Values from experiment

Measurements on Nd2O3 (thermionic) yield a work function of 2.3 eV.
Measurements on Sc2O3 (apparent, from Richardson plot above 1700 K) yield a work function of 3.7 eV.
By experiment, one obtains for Nb (Im-3m, bcc) a work function of 4 eV.
Measurements on W ((211) face, effective thermionic value) yield a work function of 4.8 eV.
Measurements on Re (P63/mmc, hcp, Richardson constant 52 A/cm2/K2) yield a work function of 4.8 eV.
Measurements on AgI (P63mc, β, wurtzite) yield a work function of 4 eV.
By experiment, one obtains for Cr (Richardson-Dushman fit) a work function of 4.4 eV.
Measurements on B (polycrystal, flagged as not well substantiated) yield a work function of 4.5 eV.
Measurements on Cu ((111) face) yield a work function of 4.9 eV.
By experiment, one obtains for Cu3Ge (film, ε1, orthorhombic, epitaxial on c-plane sapphire, average, calibrated against HOPG) a work function of 4.5 eV.
By experiment, one obtains for La2O3 (apparent, from Richardson plot) a work function of 2.5 eV.
By experiment, one obtains for Sb ((100) face) a work function of 4.7 eV.
By experiment, one obtains for Mn (recommended value) a work function of 3.8 eV.
By experiment, one obtains for Nb a work function of 4.4 eV.
Measurements on Hf (β) yield a work function of 3.5 eV.
By experiment, one obtains for Cr (mean of literature values, surface cleanliness less certain) a work function of 4.5 eV.